Values from experiment

Experiment gives Co0.96Ir0.04Sb3 (skutterudite, lattice part) a thermal conductivity of 4.5 W/(m K). Experiment gives Dy (hexagonal, 293 K) a thermal conductivity of 10 W/(m K). Experiments find that Y2O3 (ceramic, colourless, 99% pure, oxidising atmosphere, 0.5-4% porosity, 1773 K) has a thermal conductivity of 2.1 W/(m K). Experiments find that UO2 (ceramic, pellets, density 10.3-10.7 g/cm3, 775 K) has a thermal conductivity of 5 W/(m K). Experiments find that P (cubic) has a thermal conductivity of 0.25 W/(m K). Experiment gives SiO2 (amorphous, fused silica, 293 K) a thermal conductivity of 1.46 W/(m K). Experiment gives Si (high-resistivity) a thermal conductivity of 155 W/(m K). Experiment gives ZnS (Kodak Irtran 2) a thermal conductivity of 15.4 W/(m K). Experiments find that SiC (mirror-blank material, density 3.13 g/cm3) has a thermal conductivity of 141 W/(m K). Experiments find that Au (gold foil) has a thermal conductivity of 315 W/(m K). Experiments find that NiO (compact, not the porous sample, 1000 K) has a thermal conductivity of 5.02 W/(m K). Experiments find that TiO2 (P42/mnm, rutile, in the basal plane, 300 K) has a thermal conductivity of 7 W/(m K). Experiments find that Ga2O3 (polycrystal, β, intrinsic value from films on GaN, interface resistance separated) has a thermal conductivity of 8.8 W/(m K). Experiment gives CaF2 (354 K) a thermal conductivity of 8 W/(m K). Experiments find that Ba24Ga15Ge85 (Type III clathrate, n-type, approximate, temperature-independent) has a thermal conductivity of 0.85 W/(m K). Experiment gives EuB6 (ceramic, lattice part, Wiedemann-Franz electronic part subtracted, hot-pressed sample, 298 K) a thermal conductivity of 15.1 W/(m K).